Experimental results

## CuScO2
Lab-measured results
band gap: 3.5 eV

## Si (indirect, 290 K)
Lab-measured results
band gap: 1.1 eV

## PbSe (direct, 300 K)
Lab-measured results
band gap: 0.3 eV

## CaSnO3 (orthorhombic perovskite)
Lab-measured results
band gap: 4.4 eV

## BaTiO3 (undoped)
Lab-measured results
band gap: 3.2 eV

## Nd2Sn2O7 (Fd-3m, pyrochlore)
Lab-measured results
band gap: 3.5 eV

## AlP (indirect, 0 K)
Lab-measured results
band gap: 2.5 eV

## Ga0.516In0.484P (film, PL peak energy, very low ordering, grown on (111)Ga GaAs, composition from Raman, photoluminescence peak, 298 K)
Lab-measured results
band gap: 1.9 eV

## BN (hexagonal, approximate)
Lab-measured results
band gap: 6.4 eV

## InAs (direct, Gamma point, 0 K)
Lab-measured results
band gap: 0.4 eV

## ZnO (P63mc, wurtzite, direct, 300 K)
Lab-measured results
band gap: 3.2 eV

## GaN (α, direct, 300 K)
Lab-measured results
band gap: 3.4 eV